Laboratory data

Experiment gives Mg2Pb (298 K) a standard entropy of 119.3 J/(mol K).
Experiment gives Ag2Se a standard entropy of 150.78 J/(mol K).